Values from experiment

Task: give the experimental result for AgSbSe2 (298 K).
Answer: band gap 0.58 eV

Q: What band gap has been measured for Bi2O3 (P-421c, β)?
A: 2.58 eV.

Task: give the experimental result for GaN (P63mc, wurtzite, recommended value, free A exciton energy plus exciton binding energy, exciton luminescence and absorption, 0 K).
Answer: band gap 3.51 eV

Q: What band gap has been measured for Rb4GeP4Se12 (orthorhombic)?
A: 2.0 eV.

Task: give the experimental result for Cu2Sn3S7 (monoclinic).
Answer: band gap 0.93 eV

Q: What band gap has been measured for GaP (F-43m, zincblende, indirect, 0 K)?
A: 2.34 eV.

Q: What band gap has been measured for Ga2Te3 (α, indirect, forbidden transition, optical, 300 K)?
A: 0.94 eV.

Q: What band gap has been measured for Ga0.5In0.5As (polycrystal, direct, n = 5e16 to 2.5e18 cm-3, photoconductivity, 300 K)?
A: 0.72 eV.